Experimental results

## FeO
Measured results
heat of fusion: 33 kJ/mol

## Si (Fd-3m, diamond)
Measured results
heat of fusion: 51 kJ/mol

## PbF2
Measured results
heat of fusion: 12 kJ/mol

## Pd
Measured results
heat of fusion: 17 kJ/mol

## K2SO4
Measured results
heat of fusion: 38 kJ/mol

## Eu
Measured results
heat of fusion: 9.1 kJ/mol

## KCl (enthalpy term of linear free energy of melting)
Measured results
heat of fusion: 26 kJ/mol

## OCS
Measured results
heat of fusion: 4.7 kJ/mol

## Si (amorphous, film, melting of amorphous Si, not crystalline)
Measured results
heat of fusion: 34 kJ/mol

## SnBr4
Measured results
heat of fusion: 12 kJ/mol

## Sb2Te3
Measured results
heat of fusion: 99 kJ/mol

## Na
Measured results
heat of fusion: 2.6 kJ/mol

## Ca2B2O5
Measured results
heat of fusion: 101 kJ/mol

## Cu
Measured results
heat of fusion: 13 kJ/mol

## ZnTe (F-43m, zincblende, given as heat of crystallization)
Measured results
heat of fusion: 56 kJ/mol

## CdS
Measured results
heat of fusion: 43 kJ/mol

## Ga (α, approximate value)
Measured results
heat of fusion: 5.8 kJ/mol

## Ni
Measured results
heat of fusion: 17 kJ/mol

## TeF4
Measured results
heat of fusion: 27 kJ/mol

## GaTe
Measured results
heat of fusion: 36 kJ/mol

## N2 (solid)
Measured results
heat of fusion: 0.72 kJ/mol

## Fe0.95O
Measured results
heat of fusion: 31 kJ/mol

## POCl3
Measured results
heat of fusion: 13 kJ/mol

## B (R-3m, β-B)
Measured results
heat of fusion: 50 kJ/mol

## CaAl2
Measured results
heat of fusion: 63 kJ/mol

## Cu0.978Ge0.022 (α(Cu) solid solution)
Measured results
heat of fusion: 13 kJ/mol

## SiO2 (β-cristobalite)
Measured results
heat of fusion: 9.6 kJ/mol

## ThCl4
Measured results
heat of fusion: 61 kJ/mol

## LiClO4
Measured results
heat of fusion: 21 kJ/mol

## Ga
Measured results
heat of fusion: 5.8 kJ/mol

## Ag
Measured results
heat of fusion: 11 kJ/mol

## CaCl2(H2O)6
Measured results
heat of fusion: 37 kJ/mol